CeNi2 is metallic, so its bandgap is 0 eV.

What is the bandgap of CeRhSi3? It has none, as it is a metal.